Reported measurements

## TeBr4
Measured results
melting point: 386 °C